{"formula": "KH2AsO4 (along a, 223 to 323 K)", "source": "experimental", "linear thermal expansion coefficient [10⁻⁶/K]": 24.2}
{"formula": "CaCO3 (along c)", "source": "experimental", "linear thermal expansion coefficient [10⁻⁶/K]": 26.3}
{"formula": "TbB6 (Pm-3m, CaB6 type)", "source": "experimental", "linear thermal expansion coefficient [10⁻⁶/K]": 7.8}
{"formula": "Cu (polycrystal, commercial copper pipe, annealed or hard-drawn, 298 to 573 K)", "source": "experimental", "linear thermal expansion coefficient [10⁻⁶/K]": 17.6}
{"formula": "HfB2 (mean coefficient, along a)", "source": "experimental", "linear thermal expansion coefficient [10⁻⁶/K]": 7.49}
{"formula": "Mg (mean, mostly over 0-100 C)", "source": "experimental", "linear thermal expansion coefficient [10⁻⁶/K]": 26}
{"formula": "Al2SiO4F2 (topaz, along a, 298 K)", "source": "experimental", "linear thermal expansion coefficient [10⁻⁶/K]": 4.53}
{"formula": "Mn (293 K)", "source": "experimental", "linear thermal expansion coefficient [10⁻⁶/K]": 22.1}
{"formula": "Cu (polycrystal, engineering copper, 293 to 873 K)", "source": "experimental", "linear thermal expansion coefficient [10⁻⁶/K]": 18.6}
{"formula": "Mo2C (β, hcp)", "source": "experimental", "linear thermal expansion coefficient [10⁻⁶/K]": 7.8}
{"formula": "SiO2 (amorphous, 293 to 373 K)", "source": "experimental", "linear thermal expansion coefficient [10⁻⁶/K]": 0.6}
{"formula": "In (298 K)", "source": "experimental", "linear thermal expansion coefficient [10⁻⁶/K]": 31.4}
{"formula": "LaCoO3", "source": "experimental", "linear thermal expansion coefficient [10⁻⁶/K]": 21.5}
{"formula": "BaZrO3 (perovskite)", "source": "experimental", "linear thermal expansion coefficient [10⁻⁶/K]": 7.9}
{"formula": "SiC (CVD material, 273 to 1273 K)", "source": "experimental", "linear thermal expansion coefficient [10⁻⁶/K]": 4.8}
{"formula": "Zr2O(PO4)2 (mean linear)", "source": "experimental", "linear thermal expansion coefficient [10⁻⁶/K]": 1.5}